Experimental results

Pb2Nb2Se4O15 (monoclinic) by measurement -> unit cell a = 26.49 Å, b = 7.001 Å, c = 7.686 Å